In the laboratory, Cu50Zr50 (amorphous, metallic glass) shows a bulk modulus of 101.2 GPa.
In the laboratory, Al (average of several experiments) shows a bulk modulus of 76.1 GPa.
In the laboratory, AgMg (beta', 250 K) shows a bulk modulus of 66.2 GPa.
In the laboratory, Au (isothermal, 298 K) shows a bulk modulus of 173.2 GPa.
According to lab measurements, Mg3Al2Si3O12 (pyrope, garnet, isothermal, Birch-Murnaghan fit with K0' = 1.6, 298 K) has a bulk modulus of 172 GPa.
In the laboratory, Zn0.53Mg0.47Se (P63mc, wurtzite) shows a bulk modulus of 48 GPa.
According to lab measurements, Bi (cast) has a bulk modulus of 31.3 GPa.
According to lab measurements, Mn3O4 (powder, marokite type, isothermal, high-pressure phase, extrapolated to zero pressure, K' assumed 4) has a bulk modulus of 166.6 GPa.
According to lab measurements, Pd77.5Ag6Si16.5 (amorphous, using estimated density, 298 K) has a bulk modulus of 164 GPa.
In the laboratory, Au (gold, adiabatic, 298 K) shows a bulk modulus of 171.7 GPa.
In the laboratory, SrCl2 (Fm-3m, fluorite, adiabatic, from single-crystal constants, 298 K) shows a bulk modulus of 36.81 GPa.
According to lab measurements, Mg2SiO4 (forsterite) has a bulk modulus of 127.5 GPa.
In the laboratory, Re3B shows a bulk modulus of 409 GPa.
In the laboratory, ZrSiO4 (I41/amd, zircon, adiabatic, Hill average from single-crystal elastic constants, 298 K) shows a bulk modulus of 227.98 GPa.
According to lab measurements, ZrMo2O8 (ε) has a bulk modulus of 74 GPa.
According to lab measurements, Mo (Im-3m, bcc) has a bulk modulus of 272.5 GPa.
In the laboratory, SiO2 (quartz, isotropic average) shows a bulk modulus of 37 GPa.
In the laboratory, CaF2 (polycrystal, cubic, 293 K) shows a bulk modulus of 88 GPa.
According to lab measurements, B has a bulk modulus of 187 GPa.
In the laboratory, NaF (from measured single-crystal elastic constants, 300 K) shows a bulk modulus of 48.5 GPa.
According to lab measurements, NaCl (adiabatic) has a bulk modulus of 25.1 GPa.
In the laboratory, NaCl (from single-crystal elastic constants, 195 K) shows a bulk modulus of 25.8 GPa.
In the laboratory, PbF2 (Fm-3m, β) shows a bulk modulus of 60.7 GPa.
In the laboratory, Al2O3 (isothermal, 800 K) shows a bulk modulus of 237.7 GPa.
In the laboratory, Ge (298 K) shows a bulk modulus of 70 GPa.
According to lab measurements, Tl (300 K) has a bulk modulus of 35.9 GPa.
According to lab measurements, SnCl2 has a bulk modulus of 31 GPa.
According to lab measurements, Mg0.85Fe0.15SiO3 (Pnma, bridgmanite, isothermal, pressure derivative 4) has a bulk modulus of 259 GPa.
According to lab measurements, AgMg (beta', 150 K) has a bulk modulus of 67.6 GPa.
According to lab measurements, KMg3AlSi3O10(OH)2 (phlogopite, adiabatic) has a bulk modulus of 58.5 GPa.
In the laboratory, KPb2Nb5O15 (orthorhombic, Hill average of single-crystal constants, adiabatic, 298 K) shows a bulk modulus of 77 GPa.
In the laboratory, Ti3SiC2 (MAX phase) shows a bulk modulus of 206 GPa.